{"formula": "GaAs (double donor, plastically deformed, for As antisite on Ga site, 6 K)", "source": "experimental", "defect level below the conduction band [eV]": 0.77}
{"formula": "Si (Ir-H complex with one hydrogen atom, for iridium-hydrogen complex)", "source": "experimental", "defect level below the conduction band [eV]": 0.17}
{"formula": "SiC (4H, 0/- transition, semi-insulating, for carbon antisite-carbon vacancy pair)", "source": "experimental", "defect level below the conduction band [eV]": 1.15}
{"formula": "GaP (isoelectronic trap, on P site, for N)", "source": "experimental", "defect level below the conduction band [eV]": 0.008}
{"formula": "GaP (isoelectronic electron trap, nearest-neighbour pair, approximate, for Zn-O complex)", "source": "experimental", "defect level below the conduction band [eV]": 0.3}
{"formula": "Si (electron trap, for Au)", "source": "experimental", "defect level below the conduction band [eV]": 0.54}
{"formula": "C (Fd-3m, diamond, donor, substitutional, for N)", "source": "experimental", "defect level below the conduction band [eV]": 1.57}
{"formula": "InP (electron trap, oxygen-doped InP, for O)", "source": "experimental", "defect level below the conduction band [eV]": 0.51}
{"formula": "Si (donor, interstitial, for Ta)", "source": "experimental", "defect level below the conduction band [eV]": 0.58}
{"formula": "GaAs (donor, for Sn)", "source": "experimental", "defect level below the conduction band [eV]": 0.0058}
{"formula": "Si (donor, interstitial, implanted, annealed 410 C, for Li)", "source": "experimental", "defect level below the conduction band [eV]": 0.029}
{"formula": "Si (proton-irradiated n-type, annealed at 250 K, for C interstitial)", "source": "experimental", "defect level below the conduction band [eV]": 0.16}